Reported measurements

Fe2O3 (γ (maghemite), saturation) | lab-measured | saturation magnetisation 0.52 T